Reported measurements

As measured, Ir (Fm-3m, fcc) is found to have a density of 22.61 g/cm³.
As measured, Nd2S3 (γ) is found to have a density of 5.49 g/cm³.
As measured, Ni(NO3)2(H2O)6 (298 K) is found to have a density of 2.05 g/cm³.
NaBF4 (Cmcm, ferruccite, calculated from unit cell) was studied experimentally, and its density equals 2.511 g/cm³.